Consider ZnS, which has a bandgap of 3.67 eV.

The bandgap of Zn2In2O5 is 2.9 eV.